Measured properties

When Si3N4 (along c, 300 K) is measured, the linear thermal expansion coefficient is 2.1 10⁻⁶/K. When PbMoO4 (tetragonal, along c) is measured, the linear thermal expansion coefficient is 20.3 10⁻⁶/K.